Experimental results

According to lab measurements, ZnSnSb2 (chalcopyrite) has a band gap of 0.4 eV. According to lab measurements, In2Te3 (α, 0 K) has a band gap of 1.2 eV. In the laboratory, K2Hg3Sn2S8 (monoclinic) shows a band gap of 2.5 eV. According to lab measurements, Ba0.5Sr0.5Nb2O6 (indirect, with tail to 2.6 eV, photoelectrolysis quantum efficiency) has a band gap of 3.4 eV. In the laboratory, SnSe shows a band gap of 0.9 eV. In the laboratory, PbSe (0 K) shows a band gap of 0.16 eV. In the laboratory, CdGa2S4 (defect chalcopyrite, photoelectric) shows a band gap of 3.44 eV. In the laboratory, In2O3(ZnO)3 shows a band gap of 2.6 eV. According to lab measurements, Cs2CdGe3S8 (orthorhombic) has a band gap of 3.38 eV. According to lab measurements, BiI3 (linear extrapolation to 0 K, 0 K) has a band gap of 2.03 eV. According to lab measurements, Ga2O3 (β) has a band gap of 4.9 eV. According to lab measurements, GaN (P63mc, wurtzite, direct, below 10 K) has a band gap of 3.51 eV.